Laboratory data

[measured] Ni (for Sb, 1203 to 1673 K): activation energy of diffusion = 63.06 kcal/mol
[measured] AgAl11O17 (P63/mmc, beta alumina, for Ag, 298 to 673 K): activation energy of diffusion = 4.05 kcal/mol
[measured] Fe (γ, for C): activation energy of diffusion = 32.4 kcal/mol
[measured] Ti (β (bcc), low-temperature term of two-exponential fit, for Ti): activation energy of diffusion = 31.2 kcal/mol
[measured] Cu (Fm-3m, fcc, for Ag): activation energy of diffusion = 46.5 kcal/mol
[measured] Zn (for Zn, in the basal plane, 513 to 673 K): activation energy of diffusion = 24.3 kcal/mol
[measured] Ag0.972Cu0.028 (for Ag, 963 to 1053 K): activation energy of diffusion = 40.6 kcal/mol
[measured] Pb (Fm-3m, fcc, for Pb): activation energy of diffusion = 24 kcal/mol